Experimental results

compound	activation energy of diffusion (lab-measured) [eV]
Se (amorphous, for Tl)	0.35
Al (for Al)	1.26
Y (α, for C, 1508 to 1733 K)	1.2749
Ca5(PO4)3F (fluorapatite, low-temperature term of two-term fit, for Ca, in the basal plane, 1000 to 1800 K)	1.15
Si (intrinsic Si, singly negative vacancy component, for Sb)	4.08
Si (low dopant concentration, below 1e18 cm-3, for Sb)	3.65
Si (neutral-vacancy component of diffusivity, for In)	3.63
Cu (lattice diffusion, for Cu)	2.2
Mo (Im-3m, bcc, from Snoek relaxation time, dilute interstitial solute, for N)	1.3
GaP (concentration dependence not accounted for, for Zn)	2.1
GaAs (average D, for Zn)	1
GaAs (low concentration limit, for Au)	1
Si (interstitial O, for O, 603 to 1523 K)	2.54
Au0.35Ni0.65 (for Au, 1123 to 1198 K)	2.1162